Measured properties

formula & method & Schottky barrier for holes [eV] \\
\hline
ZnAs2 (p-type, undoped, with Cu) & experiment & 0.2 \\
AlAs (with Au) & experiment & 0.96 \\